Measured properties

As measured, FePt3 (Pm-3m, L1_2) is found to have a unit cell of a = 3.87 Å. As measured, Ti0.9Zr0.1Mn2.0V0.45 (Laves phase) is found to have a unit cell of a = 4.9 Å, c = 7.92 Å.